Experimental results

CaAl2Si2O8 (at 589 nm, anorthite, greatest principal value, 298 K) by measurement -> refractive index 1.589
LiAu(CN)2 (at 589 nm, middle principal value) by measurement -> refractive index 2.33
Gd2(MoO4)3 (at 632.8 nm, orthorhombic, middle principal value) by measurement -> refractive index 1.839
Zn (at 385 nm, along c) by measurement -> refractive index 0.3069
Rb2Zn(SO4)2(H2O)6 (at 589 nm, monoclinic, least principal value) by measurement -> refractive index 1.4833
NaAlSi3O8 (at 589 nm, albite, natural, 98 mol% albite, greatest principal value) by measurement -> refractive index 1.539
CoF3 (at 589 nm, in the basal plane) by measurement -> refractive index 1.703
SiO2 (at 589 nm, tridymite, orthorhombic, synthetic, greatest principal value) by measurement -> refractive index 1.473
ZnSe (at 299792 nm, at 1 THz) by measurement -> refractive index 3.021
Pt (at 441 nm) by measurement -> refractive index 1.94
Mg3Si4O10(OH)2 (at 589 nm, talc, average for natural mineral, middle principal value) by measurement -> refractive index 1.591
B (at 2000 nm, crystalline) by measurement -> refractive index 3.1
Ge (8-12 um infrared band) by measurement -> refractive index 4
CuGaSe2 (I-42d, at 780 nm, chalcopyrite, in the basal plane) by measurement -> refractive index 2.958
Rb2Cu(SO4)2(H2O)6 (monoclinic, least principal value) by measurement -> refractive index 1.489
LiNbO3 (film, at 800 nm, epitaxial, in the basal plane) by measurement -> refractive index 2.28